Experimental results

[experimental] LaBi3Ti3O12 (layer-structure oxide, ferroelectricity marked uncertain): ferroelectric Curie temperature = 315 °C